Q: What static permittivity has been measured for SrTiO3 (film, highest value, pulsed laser deposited on TiN/Si)?
A: 270.